KCl ((100) face, fracture energy for (100) cleavage, approximate) | experimental | surface energy 0.11 J/m²
Zn ((0001) face, in liquid nitrogen, 78 K) | experimental | surface energy 0.41 J/m²